Laboratory data

## LaB6 (cubic)
Experimental results
unit cell: a = 4.15 Å

## Am2O3 (α, hexagonal)
Experimental results
unit cell: a = 3.81 Å

## BaFCl (P4/nmm, E0_1 type)
Experimental results
unit cell: a = 4.39 Å, c = 7.23 Å

## Ag0.9698Ge0.0302 (solid solution, 3.02 at-% Ge)
Experimental results
unit cell: a = 4.09 Å